Measured properties

## Pd (mean, from total elongation 0-1000 °C, 273 to 1273 K)
Lab-measured results
linear thermal expansion coefficient: 13.86 10⁻⁶/K

## CdCO3 (otavite, along a, 293 to 593 K)
Lab-measured results
linear thermal expansion coefficient: -5.6 10⁻⁶/K

## FeCr2O4 (Fd-3m, spinel, 293 to 1473 K)
Lab-measured results
linear thermal expansion coefficient: 12.38 10⁻⁶/K

## U2O(PO4)2 (β, along a)
Lab-measured results
linear thermal expansion coefficient: 0.3 10⁻⁶/K

## KH2PO4 (at 273 or 293 K, in the basal plane)
Lab-measured results
linear thermal expansion coefficient: 27 10⁻⁶/K

## Lu2(WO4)3 (orthorhombic, along b, 473 to 1073 K)
Lab-measured results
linear thermal expansion coefficient: -2.89 10⁻⁶/K

## Co (Fm-3m, polycrystal, β (fcc), 800 K)
Lab-measured results
linear thermal expansion coefficient: 14.9 10⁻⁶/K

## Al (polycrystal, 99.992% pure, wrought, 293 to 373 K)
Lab-measured results
linear thermal expansion coefficient: 23.5 10⁻⁶/K